Reported measurements

composition & method & magnetic order \\
\hline
PbFe0.5Nb0.5O3 (perovskite, with weak ferromagnetism) & experiment & antiferromagnetic \\
CsCuCl3 (P6122, 120-degree in-plane structure, helical along c, ferromagnetic chains) & experiment & antiferromagnetic \\
(NH4)2FeF5(H2O) & experiment & antiferromagnetic \\
SmNi2B2C & experiment & antiferromagnetic \\
Fe (polycrystal, α, 4.2 K) & experiment & ferromagnetic \\
CuCr2Se3Br (spinel) & experiment & ferromagnetic \\
Rb2AgF4 & experiment & ferromagnetic \\
GdFeO3 (orthorhombic, canted) & experiment & antiferromagnetic \\
ErIr4B4 (P42/nmc, CeCo4B4 type) & experiment & antiferromagnetic \\
FeO(OH) (δ (feroxyhyte)) & experiment & ferrimagnetic \\
PdPtF6 & experiment & ferromagnetic \\
Pr1.90Ca0.10CuO4 (I4/mmm, T', as-grown) & experiment & antiferromagnetic \\
LaMnO3 (orthorhombic distorted perovskite, small Mn4+ content, below 5%) & experiment & antiferromagnetic \\
Ce (β (dhcp)) & experiment & antiferromagnetic \\
Fe4N (γ' (fcc)) & experiment & ferromagnetic \\
GdBa2Cu3O7 (orthorhombic 123, Gd spins; oxygen content given only as 6+delta) & experiment & antiferromagnetic \\